Task: give the experimental result for Pb3Sn4FeSb2S14 (at 580 nm, cylindrite, R1, lower of two polarisations).
Answer: reflectance 31 %

Q: What reflectance has been measured for Al (at 10000 nm)?
A: 97 %.

Q: What reflectance has been measured for Ti (at 580 nm)?
A: 57.55 %.

Q: What reflectance has been measured for Pb5Sb4S11 (at 546 nm, boulangerite, R1, lower of two polarisations, polished section)?
A: 37.4 %.

Q: What reflectance has been measured for AgBiS2 (at 640 nm, matildite, R1, lower reflectance in polished section)?
A: 40.8 %.

Task: give the experimental result for Bi2Se3 (R-3m, at 640 nm, paraguanajuatite, R1, lower of two polarisations, natural mineral).
Answer: reflectance 48.8 %

Q: What reflectance has been measured for As (Cmce, at 580 nm, arsenolamprite, R1, natural mineral)?
A: 42.7 %.

Q: What reflectance has been measured for C (at 370 nm, graphite, mean over randomly oriented grains, unpolarised, in air)?
A: 10.9 %.

Task: give the experimental result for PbS (Fm-3m, at 540 nm, galena, approximate).
Answer: reflectance 44 %

Q: What reflectance has been measured for Hf (at 1240 nm, along c)?
A: 54.5 %.

Q: What reflectance has been measured for CoAsS (at 420 nm, cobaltite)?
A: 49 %.

Task: give the experimental result for Pt (at 800 nm).
Answer: reflectance 70 %

Task: give the experimental result for Sn (I41/amd, at 400 nm, tetragonal, R1, higher of two polarisations).
Answer: reflectance 76.3 %

Q: What reflectance has been measured for PtSn (P63/mmc, at 640 nm, niggliite, R1, lower of two polarisations, natural mineral)?
A: 41.1 %.

Task: give the experimental result for Cu (at 248 nm).
Answer: reflectance 36.6 %

Task: give the experimental result for Sn (at 546.1 nm, bulk solid).
Answer: reflectance 80 %